{"formula": "Cu2ZnGeS4 (orthorhombic)", "source": "measured", "band gap [eV]": 2.04}
{"formula": "Ga0.15Al0.85As (indirect, composition approximate)", "source": "measured", "band gap [eV]": 2.1}
{"formula": "Cu2CdSnSe4 (I-42m, stannite, direct, average or recommended value, 300 K)", "source": "measured", "band gap [eV]": 0.94}
{"formula": "Al0.48In0.52As", "source": "measured", "band gap [eV]": 1.43}
{"formula": "PbS (direct, at L point, 77 K)", "source": "measured", "band gap [eV]": 0.31}
{"formula": "CdIn2S4 (indirect, photovoltaic effect, 77 K)", "source": "measured", "band gap [eV]": 2.18}
{"formula": "ZnTe (F-43m, sphalerite)", "source": "measured", "band gap [eV]": 2.2}
{"formula": "Ga0.94In0.06As0.13Sb0.87 (film, LPE layer lattice-matched to InAs, 7 K)", "source": "measured", "band gap [eV]": 0.72}
{"formula": "Bi0.88Sb0.12", "source": "measured", "band gap [eV]": 0.01}
{"formula": "InAs0.35Sb0.65 (direct, approximate, minimum-gap composition x ~0.65, 298 K)", "source": "measured", "band gap [eV]": 0.1}
{"formula": "Ag3.99Ba6Sn4.00S16 (cubic)", "source": "measured", "band gap [eV]": 2.02}
{"formula": "Ba12Sn4S23 (monoclinic)", "source": "measured", "band gap [eV]": 2.98}
{"formula": "SiC (21R, excitonic gap, 4 K)", "source": "measured", "band gap [eV]": 2.85}
{"formula": "In6Se7 (monoclinic, indirect)", "source": "measured", "band gap [eV]": 0.34}
{"formula": "CuGa(Se0.375Te0.625)2", "source": "measured", "band gap [eV]": 1.44}
{"formula": "AlN (hexagonal, 300 K)", "source": "measured", "band gap [eV]": 6.2}